Reported measurements

[measured] LaFeO3 (powder): unit cell = a = 5.57 Å, b = 7.86 Å, c = 5.56 Å